Pd was studied experimentally, and its shear modulus equals 50 GPa. U (polycrystal, β-treated, 298 K) was studied experimentally, and its shear modulus equals 83.4 GPa. TiN was studied experimentally, and its shear modulus equals 173 GPa. Fe0.548Ni0.452 (paramagnetic-state modulus) was studied experimentally, and its shear modulus equals 71 GPa. As measured, Zn (minimum over directions, along 41.8 deg from c) is found to have a shear modulus of 27.26 GPa. As measured, MgO (derived from single-crystal elastic compliances, along [110], 298 K) is found to have a shear modulus of 121.9 GPa. As measured, H2O (polycrystal, ice, polycrystalline average, 270 K) is found to have a shear modulus of 3.4 GPa. CaAl2Si2O8 (anorthite, Voigt-Reuss-Hill average, 298 K) was studied experimentally, and its shear modulus equals 39.9 GPa. PbS (from measured sound speeds, 300 K) was studied experimentally, and its shear modulus equals 27.4 GPa. As measured, Cu is found to have a shear modulus of 48.1 GPa. As measured, CaCO3 (R-3c, calcite) is found to have a shear modulus of 30.6 GPa. As measured, Pr (polycrystal, 298 K) is found to have a shear modulus of 13.8 GPa.